As measured, BaYYbF8 (C2/m, shortest distance, site shared equally by Y and Yb, for Y-F) is found to have a bond length of 2.2 Å.
As measured, ThO2 (Fm-3m, fluorite, for Th-O) is found to have a bond length of 2.4 Å.
LiYbF4 (I41/a, scheelite type, for Li-F) was studied experimentally, and its bond length equals 1.9 Å.
As measured, ZrF4(H2O) (I-42d, for Zr-O) is found to have a bond length of 2.1 Å.
As measured, B6O (R-3m, for B-O) is found to have a bond length of 1.5 Å.
As measured, K2Pd(SO3)2(H2O) (for Pd-O) is found to have a bond length of 2.1 Å.
As measured, CaTa4O11 (P6322, shorter of two Ca-O distances, for Ca-O) is found to have a bond length of 2.5 Å.
As measured, W (for W-W) is found to have a bond length of 2.7 Å.
NaCrSi2O6 (C2/c, ureyite, C-centered clinopyroxene, mean of 4, tetrahedral site, for Si-O) was studied experimentally, and its bond length equals 1.6 Å.
As measured, RbNiCl3 (hexagonal, BaNiO3 related, mean of 12 distances, for Rb-Cl) is found to have a bond length of 3.6 Å.
IrSb (P63/mmc, NiAs type, for Ir-Sb) was studied experimentally, and its bond length equals 2.7 Å.
As measured, CoP3 (Im-3, skutterudite, shorter edge of pnicogen ring, for P-P) is found to have a bond length of 2.2 Å.
As measured, CaF2 (for Ca-F) is found to have a bond length of 2.4 Å.
Ba3NiO4 (R-3c, for Ni-O) was studied experimentally, and its bond length equals 2 Å.
As measured, BaNi2(PO4)2 (O bonded to Ba, for P-O) is found to have a bond length of 1.5 Å.
As measured, NdP (Fm-3m, NaCl type, for Nd-P) is found to have a bond length of 2.9 Å.
As measured, CaTiSiO5 (titanite, 2 middle of 6 bonds, for Ti-O) is found to have a bond length of 2 Å.
SrF(HF2) (F...F distance across hydrogen bond in HF2 ion, for F-F) was studied experimentally, and its bond length equals 2.3 Å.
LiAlSiO4 (β-eucryptite, mean, tetrahedral Li1 site, for Li-O) was studied experimentally, and its bond length equals 2 Å.
Bi2O3 (α, 3 short bonds, six-coordinate Bi site, for Bi-O) was studied experimentally, and its bond length equals 2.2 Å.
La0.5Ca0.5MnO3 (approximate, Mn4+ site, charge-ordered, low temperature, for Mn-O) was studied experimentally, and its bond length equals 1.9 Å.
YBa2Cu3O7 (Pmmm, Cu(1)-O(1), chain, for Cu-O) was studied experimentally, and its bond length equals 1.9 Å.
As measured, Mo2S3 (for Mo-S) is found to have a bond length of 2.4 Å.
As measured, TiO2 (I41/amd, anatase, 2 of 6 bonds, for Ti-O) is found to have a bond length of 2 Å.